Reported measurements

- Al0.88In0.12N (P63mc, film, wurtzite, E1, pseudomorphically strained film): zone-centre TO phonon (experimental) 638.9 cm⁻¹
- LiF (table mostly at 300 K): zone-centre TO phonon (experimental) 308 cm⁻¹
- InP (undoped semi-insulating, 300 K): zone-centre TO phonon (experimental) 303.7 cm⁻¹
- AgF (low temperature): zone-centre TO phonon (experimental) 176 cm⁻¹
- C (Fd-3m, film, diamond, DC plasma jet CVD film): zone-centre TO phonon (experimental) 1332.5 cm⁻¹
- ZnO (along c): zone-centre TO phonon (experimental) 377 cm⁻¹
- CsF (Fm-3m, film, NaCl structure, 90 K): zone-centre TO phonon (experimental) 132 cm⁻¹
- AlP (F-43m, sphalerite, 298 K): zone-centre TO phonon (experimental) 439 cm⁻¹
- ZnO (P63mc, film, wurtzite, A1, nitrogen-doped sputtered film, approximate peak position, 298 K): zone-centre TO phonon (experimental) 377 cm⁻¹
- LiF (Fm-3m, NaCl structure, 298 K): zone-centre TO phonon (experimental) 320 cm⁻¹
- TlCl: zone-centre TO phonon (experimental) 63 cm⁻¹
- InSb: zone-centre TO phonon (experimental) 179.8 cm⁻¹